Laboratory data

formula, source, elastic constant C11 [GPa]
Ba(NO2)2(H2O), experimental, 54.2
"ZnS (F-43m, zinc blende)", experimental, 98.1
Cu0.83Zn0.17 (α), experimental, 149.9
"C (Fd-3m, diamond, type I, 300 K)", experimental, 1076
Ag0.9693Mg0.0307 (298 K), experimental, 119.8
"TiN (film, cubic, epitaxial single-crystal film on MgO(001))", experimental, 625
"Al2O3 (trigonal, adiabatic, 298 K)", experimental, 497
"AgMg (beta', 300 K)", experimental, 83.8
"Dy (P63/mmc, hcp, 298 K)", experimental, 74.7
"SbSI (paraelectric (phase I), constant electric displacement, 295 K)", experimental, 30.9
Ge, experimental, 127
"Y3Ga5O12 (Ia-3d, garnet)", experimental, 290
BaO (293 K), experimental, 125.7
Mg (hcp), experimental, 59.3
"MgAl2O4 (cubic, 298 K)", experimental, 282.9
"BaF2 (Fm-3m, fluorite)", experimental, 90.4